Table 2. Gap of some solids
Material	$E_g$ (eV)
TaBe₁₂	0
terbium(III) oxide (Tb₂O₃)	3.8